Researchers measured FeS2 (pyrite, isotropic polycrystalline average) and found that its Poisson's ratio is 0.15.

When SiC (ceramic, hot-pressed) is measured, the Poisson's ratio is 0.147.

Researchers measured V (Im-3m, polycrystal, bcc) and found that its Poisson's ratio is 0.361.

When V (commercial-purity metal) is measured, the Poisson's ratio is 0.36.

Researchers measured Si3N4 (ceramic, hot-pressed, with sintering additives) and found that its Poisson's ratio is 0.27.

Researchers measured Ce (fcc) and found that its Poisson's ratio is 0.248.

When Pt0.899Ir0.101 (298 K) is measured, the Poisson's ratio is 0.378.

When ZrO2 (cubic, 298 K) is measured, the Poisson's ratio is 0.31.

When ZrN is measured, the Poisson's ratio is 0.25.

Researchers measured Th (Fm-3m, fcc) and found that its Poisson's ratio is 0.285.

When Si (cube-axis directions, along [100], 296 K) is measured, the Poisson's ratio is 0.28.

Researchers measured Ne (fcc, load along [110], transverse strain along [1-10]; from measured elastic constants, along [110], 4.7 K) and found that its Poisson's ratio is -0.13.